Values from experiment

[experimental] Mg0.44Fe0.56O (magnesiowüstite): density = 4847 kg/m³
[experimental] ZrC: density = 6730 kg/m³
[experimental] Na2SO3(H2O)7 (288 K): density = 1539 kg/m³
[experimental] TiB2 (hexagonal): density = 4520 kg/m³
[experimental] Ca(NO3)2(H2O)4: density = 1850 kg/m³
[experimental] Pt0.892Rh0.108: density = 20510 kg/m³
[experimental] Fe3O4 (magnetite, calculated from cell dimensions): density = 5200 kg/m³
[experimental] K2CrO4 (291 K): density = 2732 kg/m³